Values from experiment

## HgBa2CuO4 (P4/mmm)
Experimental results
unit cell: a = 3.89 Å, c = 9.53 Å

## EuBa2Cu3O7.01 (orthorhombic 1-2-3)
Experimental results
unit cell: a = 3.84 Å, b = 3.9 Å, c = 11.71 Å